{"formula": "K9Ga9Si27O72 (P6/mmm, powder, zeolite L, dehydrated)", "source": "measured", "unit cell": "a = 18.58 Å, c = 7.489 Å"}
{"formula": "MgLiAs (F-43m, C1_b)", "source": "measured", "unit cell": "a = 6.19 Å"}